Reported measurements

formula, source, thermal conductivity [W/(m K)]
Mo5Si3 (293 K), experimental, 22
MgCl2(H2O)6 (solid), experimental, 0.7
"I (provisional value, 386.8 K)", experimental, 0.38
"Fe (Armco iron, 99.75% pure, 200 K)", experimental, 81
"C (diamond, approximate value, 298 K)", experimental, 1990
Mo (400 K), experimental, 134
"SiO2 (along c, 300 K)", experimental, 10
Cu (373 to 1110 K), experimental, 359